Laboratory data

Experiments find that Au0.703Cu0.297 (composition converted from wt%, 373 K) has a thermal conductivity of 67.4 W/(m K).
Experiment gives Co0.88Ir0.12Sb3 (skutterudite, lattice part) a thermal conductivity of 2.9 W/(m K).